Measurements on SnBr4 (298 K) yield a formation enthalpy of -406 kJ/mol.
Measurements on (NH4)2S2O8 (298 K) yield a formation enthalpy of -1650 kJ/mol.
By experiment, one obtains for Ba(ClO4)2 (298.15 K) a formation enthalpy of -807 kJ/mol.
Measurements on FeCl3(H2O)6 (monoclinic) yield a formation enthalpy of -2220 kJ/mol.
Measurements on Li2BeF4 (298 K) yield a formation enthalpy of -2270 kJ/mol.
By experiment, one obtains for LaNi5 (298 K) a formation enthalpy of -159 kJ/mol.
Measurements on Na2WO4(H2O)2 yield a formation enthalpy of -2140 kJ/mol.
Measurements on VBr3 (298 K) yield a formation enthalpy of -434 kJ/mol.
By experiment, one obtains for EuF3 (orthorhombic, 298 K) a formation enthalpy of -1620 kJ/mol.
Measurements on ThOBr2 (298 K) yield a formation enthalpy of -1130 kJ/mol.
Measurements on ZrB2 yield a formation enthalpy of -305 kJ/mol.
By experiment, one obtains for ReSi (298 K) a formation enthalpy of -43 kJ/mol.
By experiment, one obtains for ZnS (P63mc, wurtzite, 298 K) a formation enthalpy of -190 kJ/mol.
Measurements on Ce2O3 (298 K) yield a formation enthalpy of -1820 kJ/mol.
Measurements on CrCl3 (hexagonal, 298 K) yield a formation enthalpy of -563 kJ/mol.
Measurements on USi (orthorhombic) yield a formation enthalpy of -80 kJ/mol.
By experiment, one obtains for DyCl3 a formation enthalpy of -976 kJ/mol.
Measurements on Sr(OH)2 (298 K) yield a formation enthalpy of -969 kJ/mol.
By experiment, one obtains for ThO2 a formation enthalpy of -1230 kJ/mol.
Measurements on Ti5Si3 (298 K) yield a formation enthalpy of -580 kJ/mol.
By experiment, one obtains for NbBr5 (298 K) a formation enthalpy of -556 kJ/mol.
By experiment, one obtains for MnMoO4 (monoclinic, 298 K) a formation enthalpy of -1190 kJ/mol.
Measurements on Ba1.065UO3.172 (298.15 K) yield a formation enthalpy of -1730 kJ/mol.
Measurements on Cr5Si3 (tetragonal) yield a formation enthalpy of -211 kJ/mol.
By experiment, one obtains for BN (298 K) a formation enthalpy of -252 kJ/mol.
Measurements on TiO2 (amorphous, 298 K) yield a formation enthalpy of -879 kJ/mol.
By experiment, one obtains for Mg3Bi2 (298 K) a formation enthalpy of -155 kJ/mol.
Measurements on Cu2O (298 K) yield a formation enthalpy of -167 kJ/mol.
By experiment, one obtains for TiAl a formation enthalpy of -75 kJ/mol.
By experiment, one obtains for Cs2UO4 (298.15 K) a formation enthalpy of -1930 kJ/mol.
Measurements on Mn7C3 (298 K) yield a formation enthalpy of -83 kJ/mol.
Measurements on MgC2O4 (298 K) yield a formation enthalpy of -1270 kJ/mol.